Ca2AlF7 (mean, 7-coordinate Ca2 site, for Ca-F) by measurement -> bond length 2.346 Å
Co3S4 (Fd-3m, linnaeite, tetrahedral site, for Co-S) by measurement -> bond length 2.185 Å
Na(NH3)2.2C16.5 (stage 1 graphite intercalation compound, in-plane, for C-C) by measurement -> bond length 1.4302 Å
PbTiO3 (mean, paraelectric phase above the ferroelectric transition, for Ti-O) by measurement -> bond length 1.983 Å
K4Mo2Cl8(H2O)2 (for Mo-Mo) by measurement -> bond length 2.139 Å
AlN (P63mc, wurtzite, three basal bonds, for Al-N) by measurement -> bond length 1.889 Å
KMnF3 (Pm-3m, cubic perovskite, for Mn-F) by measurement -> bond length 2.095 Å
NbOCl2 (short metal-metal pair distance in paired chain, for Nb-Nb) by measurement -> bond length 3.14 Å
SbCl4N3 (average, dimer, for Sb-N) by measurement -> bond length 2.186 Å
NbBO4 (I41/amd, zircon type, for B-O) by measurement -> bond length 1.469 Å
Be(PO3)2 (C2221, III, mean over BeO4 tetrahedron, for Be-O, 392 K) by measurement -> bond length 1.59 Å
Hg3Se2Cl2 (I213, cubic, for Hg-Se) by measurement -> bond length 2.51 Å
Be4TeO7 (F-43m, powder, cubic, shorter of two Be-O distances, for Be-O) by measurement -> bond length 1.61 Å
Na8Si46 (Pm-3n, powder, type I clathrate, for Si-Si) by measurement -> bond length 2.37 Å
CsCl (Fm-3m, film, rock-salt, vapour-deposited on a cleavage surface, for Cs-Cl) by measurement -> bond length 3.47 Å
CuMnO2 (crednerite, monovalent Cu site, for Cu-O) by measurement -> bond length 1.8 Å
SrCO3 (Pnma, strontianite, mean of 3 distances, for C-O) by measurement -> bond length 1.285 Å
MgAl2O4 (Fd-3m, spinel, octahedral site, 4% Mg on site, for Al-O) by measurement -> bond length 1.926 Å
Ag2CrO4 (Pnma, one of three listed Cr-O distances, for Cr-O) by measurement -> bond length 1.67 Å
PdF2 (two longer bonds of distorted octahedron, for Pd-F) by measurement -> bond length 2.171 Å
FNO (solid, for N-O, 128 K) by measurement -> bond length 1.08 Å
CoTe2 (CdX2 type (layered), for Co-Te) by measurement -> bond length 2.565 Å
V5O9 (mean in octahedron 3 (V5-V6), for V-O) by measurement -> bond length 1.951 Å
VO (for V-O) by measurement -> bond length 2.05 Å
Cd (hP2, for Cd-Cd, 298 K) by measurement -> bond length 2.979 Å
U2NiC3 (Pnma, for U-C) by measurement -> bond length 2.329 Å
MnCl2(H2O)4 (P21/c, α, mean of two Mn-Cl distances, for Mn-Cl, 298 K) by measurement -> bond length 2.488 Å
RbAuCl4 (C2/c, for Au-Cl) by measurement -> bond length 2.28 Å
IrP2 (P21/c, arsenopyrite type, anion-anion bond, for P-P, 298 K) by measurement -> bond length 2.25 Å
PrPd3S4 (Pm-3n, powder, NaPt3O4 type, for Pd-S) by measurement -> bond length 2.3684 Å
Re (to 6 neighbours in same close-packed layer, for Re-Re, 298 K) by measurement -> bond length 2.761 Å
Ca3Al2Si3O12 (Ia-3d, garnet (grossular), mean over coordination polyhedron, for Si-O) by measurement -> bond length 1.647 Å